Experiments find that Pd (film, at 1610 nm) has a refractive index of 3.009.